Reported measurements

SiC (P63mc, 6H, indirect, exciton gap) by measurement -> band gap 3.02 eV
GaAs0.15P0.85 (indirect, 300 K) by measurement -> band gap 2.2 eV